Reported measurements

Measurements on Th (298.15 K) yield a heat capacity of 29.14 J/(mol K).
Measurements on CuSO4(H2O)3 (Cc, bonattite, 298.15 K) yield a heat capacity of 205 J/(mol K).
By experiment, one obtains for NH4NO3 (ammonia niter, 298 K) a heat capacity of 139.3 J/(mol K).
By experiment, one obtains for Rb (labelled c_v in source, 293 K) a heat capacity of 29.7 J/(mol K).
By experiment, one obtains for CaB2O4 (298 K) a heat capacity of 103.9 J/(mol K).
By experiment, one obtains for Mg (mean over temperature range, 293 to 373 K) a heat capacity of 25.34 J/(mol K).
Measurements on Mg2SiO4 (Pnma, olivine, 298 K) yield a heat capacity of 119.2 J/(mol K).
By experiment, one obtains for Ho (293 K) a heat capacity of 26.93 J/(mol K).
Measurements on Co2SiO4 (olivine, 298 K) yield a heat capacity of 134 J/(mol K).
Measurements on Al (commercially pure, approximate) yield a heat capacity of 24.3 J/(mol K).
By experiment, one obtains for Mn (at STP) a heat capacity of 26.2 J/(mol K).
By experiment, one obtains for Os (P63/mmc, hcp) a heat capacity of 24.56 J/(mol K).
Measurements on Al2Si2O7(H2O)2 (dickite, 298 K) yield a heat capacity of 239.49 J/(mol K).
By experiment, one obtains for Sn (β (tetragonal)) a heat capacity of 26.4 J/(mol K).
By experiment, one obtains for Mn2SiO4 (298 K) a heat capacity of 129.9 J/(mol K).
By experiment, one obtains for TiH1.607 (298.15 K) a heat capacity of 31 J/(mol K).
By experiment, one obtains for As2O3 (Fd-3m, arsenolite, 298 K) a heat capacity of 96.08 J/(mol K).
Measurements on CrS (C2/c, monoclinic, 298 K) yield a heat capacity of 46.78 J/(mol K).
Measurements on MgI2 (P-3m1, 298 K) yield a heat capacity of 74.85 J/(mol K).
By experiment, one obtains for In (tetragonal, 298 K) a heat capacity of 26.8 J/(mol K).
Measurements on Zn yield a heat capacity of 26 J/(mol K).
By experiment, one obtains for KCl (Fm-3m) a heat capacity of 51.7 J/(mol K).
By experiment, one obtains for Mg (P63/mmc, hcp, 293 K) a heat capacity of 24.62 J/(mol K).
Measurements on Cu0.581Ni0.419 (293 K) yield a heat capacity of 25.2 J/(mol K).
By experiment, one obtains for Gd (293 K) a heat capacity of 37.79 J/(mol K).
By experiment, one obtains for Ni (commercial purity, Nickel 200, 298 K) a heat capacity of 26.8 J/(mol K).
By experiment, one obtains for CaS (298 K) a heat capacity of 47 J/(mol K).
Measurements on KAl3Si3O10(OH)2 (muscovite, 298 K) yield a heat capacity of 326 J/(mol K).
By experiment, one obtains for Fe3C (alpha-cementite) a heat capacity of 107.1 J/(mol K).
By experiment, one obtains for Ti (solid) a heat capacity of 25.3 J/(mol K).
By experiment, one obtains for Al (normal conditions) a heat capacity of 24.2 J/(mol K).
Measurements on Ni yield a heat capacity of 25.89 J/(mol K).